Experiment gives Cs2UNb6Cl15O3 (mean within Nb6 cluster, for Nb-Nb) a bond length of 2.948 Å.

Experiments find that TlTe (phase above 172 K, hypervalent bond, for Te-Te) has a bond length of 3.01 Å.